Reported measurements

Na2MoO4 | experimental | heat of fusion 3.6 kcal/mol
Sn (I41/amd, β (white tin)) | experimental | heat of fusion 1.7 kcal/mol
SrF2 | experimental | heat of fusion 7.1 kcal/mol
Ga2Cl4 | experimental | heat of fusion 5.1 kcal/mol
PbI2 | experimental | heat of fusion 6 kcal/mol
Bi2Te3 | experimental | heat of fusion 28 kcal/mol
BeF2 (B) | experimental | heat of fusion 1.1 kcal/mol
LiBr | experimental | heat of fusion 4.2 kcal/mol
CuO | experimental | heat of fusion 13 kcal/mol
SO3 | experimental | heat of fusion 1.9 kcal/mol
NiS (β) | experimental | heat of fusion 7.4 kcal/mol
HgI2 (I, yellow) | experimental | heat of fusion 4.5 kcal/mol
HgI2 | experimental | heat of fusion 4.5 kcal/mol
(NPF2)4 | experimental | heat of fusion 5 kcal/mol
As2Se3 | experimental | heat of fusion 9.8 kcal/mol